Laboratory data

formula	refractive index (lab-measured)
PbTe (film, average over film preparations, for 3.9-20 um range)	5.1
Si (amorphous, at 436 nm)	4.45
GaAs (at 50000 nm)	3.87
Al2(SO4)3(H2O)14 (at 589 nm, meta-alunogen, middle principal value)	1.473
K2Pt(NO2)2Br4 (isomer with NO2 trans to NO2, greatest principal value)	1.968
TlBr0.40Cl0.60 (at 589 nm, mixed crystal, slightly inhomogeneous, 44.4 wt% TlBr, 298 K)	2.3367
Ag (film, at 301 nm)	1.34
Fe3(AsO4)2(H2O)8 (P-1, at 589 nm, symplesite, least principal value)	1.635
Na2Ca2Si9Al6O30(H2O)8 (at 589 nm, mesolite, middle principal value, 298 K)	1.505
CaB2Si2O8 (at 589 nm, danburite, least principal value)	1.632
Al2Si2O5(OH)4 (at 589 nm, nacrite, least principal value)	1.56
NH4Gd(SeO4)2 (at 589 nm, middle principal value)	1.696
Na3PO4NaBO2(H2O)18 (at 589 nm, greatest principal value)	1.453
KNbO3 (orthorhombic, middle principal value)	2.279
KBe2BO3F2 (R32, at 589.3 nm, along c)	1.406
C (diamond, blue light)	2.444
Ba0.25Sr0.75Nb2O6 (at 1064.2 nm, along c)	2.236
Na4P2O7(H2O)10 (at 535 nm, greatest principal value)	1.4629
CaFe0.7Mg0.3(SiO3)2 (at 589 nm, ferrosalite (monoclinic pyroxene), greatest principal value)	1.739
Ni2CO3(OH)2 (at 589 nm, greatest principal value)	1.78
NaCa2Al4(CO3)4(OH)8Cl (P4/nmm, at 589 nm, tunisite, along c)	1.599
NaBH4 (at 589 nm, cubic)	1.542
NiSO4(H2O)6 (at 431 nm, α, in the basal plane)	1.5228
NaAlSi3O8 (P-1, at 589 nm, albite, greatest principal value)	1.536